Values from experiment

According to lab measurements, Ca5(PO4)3Cl (P63/m, apatite type) has a unit cell of a = 9.598 Å, c = 6.776 Å.

In the laboratory, LaAl4 (orthorhombic, α-La3Al11 type) shows a unit cell of a = 4.431 Å, b = 13.14 Å, c = 10.132 Å.

In the laboratory, K4Ge4Se10 (monoclinic, first modification) shows a unit cell of a = 10.202 Å, b = 11.544 Å, c = 9.806 Å.

In the laboratory, MnY2S4 (MnY2S4 type) shows a unit cell of a = 12.62 Å.

According to lab measurements, Bi2O(SO4)2 (baliczunicite) has a unit cell of a = 6.739 Å, b = 11.184 Å, c = 14.175 Å.

In the laboratory, NiSO4(H2O)6 (nickelhexahydrite) shows a unit cell of a = 9.88 Å, b = 7.228 Å, c = 24.13 Å.

In the laboratory, OsP2 (loellingite) shows a unit cell of c = 2.918 Å.

In the laboratory, Cd5(PO4)3Cl (P63/m, apatite) shows a unit cell of a = 9.633 Å, c = 6.484 Å.

According to lab measurements, TiH1.65 (γ (fcc), 298 K) has a unit cell of a = 4.405 Å.

In the laboratory, WTe2 (orthorhombic) shows a unit cell of a = 14.03 Å, b = 3.49 Å, c = 6.27 Å.

In the laboratory, Ca5(PO4)3Cl (chlorapatite) shows a unit cell of a = 9.6 Å, c = 6.78 Å.

According to lab measurements, CaCuSi4O10 (P4/ncc, cuprorivaite) has a unit cell of a = 7.3 Å, c = 15.12 Å.

In the laboratory, FeSO4(H2O)7 (melanterite) shows a unit cell of a = 14.077 Å, b = 6.509 Å, c = 11.054 Å.

In the laboratory, ScN (face-centred cubic) shows a unit cell of a = 4.496 Å.

According to lab measurements, WC (hexagonal, given as atomic spacing in the (0001) plane) has a unit cell of a = 2.901 Å.

According to lab measurements, Ba(Eu0.5Nb0.5)O3 (Fm-3m, (NH4)3FeF6 type ordered perovskite) has a unit cell of a = 8.507 Å.

In the laboratory, SmMn2O5 (298 K) shows a unit cell of a = 7.41 Å, b = 8.56 Å, c = 5.7 Å.

According to lab measurements, Ce4Pt9Al13 (polycrystal) has a unit cell of a = 4.174 Å, b = 11.437 Å, c = 19.812 Å.

In the laboratory, Al2O3 (γ, tripled supercell of the spinel-related cell) shows a unit cell of a = 23.7 Å.

According to lab measurements, NiCl2(H2O)2 (I2/m setting) has a unit cell of a = 6.909 Å, b = 6.886 Å, c = 8.83 Å.

According to lab measurements, PtAs2 (Pa-3, sperrylite, pyrite type) has a unit cell of a = 5.986 Å.

In the laboratory, Ru2Si3 (tetragonal) shows a unit cell of a = 5.52 Å.

According to lab measurements, Bi0.8La0.2FeO3 (R3c, ceramic, rhombohedral R3c) has a unit cell of a = 5.56 Å, c = 13.76 Å.

According to lab measurements, CaCu1.75As2 (I4/mmm, ThCr2Si2 type, Cu site partly occupied, nominal CaCu2As2) has a unit cell of a = 4.129 Å, c = 10.251 Å.

In the laboratory, HoBe13 (Fm-3c, NaZn13 type) shows a unit cell of a = 10.22 Å.

According to lab measurements, CrBrCl2 has a unit cell of a = 6.06 Å, c = 17.82 Å.

According to lab measurements, Ti3Rh5 (Ge3Rh5 type) has a unit cell of a = 5.36 Å, b = 10.42 Å, c = 4.08 Å.

In the laboratory, ScB28 (R-3m, β-boron type solid solution) shows a unit cell of a = 10.966 Å, c = 24.087 Å.

According to lab measurements, Hf3Si2 (P4/mbm, U3Si2 type) has a unit cell of a = 7 Å, c = 3.671 Å.

In the laboratory, MoSe2 (trigonal prismatic coordination) shows a unit cell of a = 3.288 Å.

In the laboratory, V3AsN (filled Re3B type) shows a unit cell of a = 3.13 Å, b = 10.18 Å, c = 7.59 Å.

According to lab measurements, Ho4Rh7Ge6 (Im-3m, U4Re7Si6 type) has a unit cell of a = 8.305 Å.